Experimental results

## NH4H2PO4
Experimental results
piezoelectric coefficient d36: 48 pC/N

## KH2AsO4 (273 K)
Experimental results
piezoelectric coefficient d36: 22 pC/N

## KH2PO4 (sign convention uncertain, 193 K)
Experimental results
piezoelectric coefficient d36: 50 pC/N

## KH2AsO4 (298 K)
Experimental results
piezoelectric coefficient d36: 20 pC/N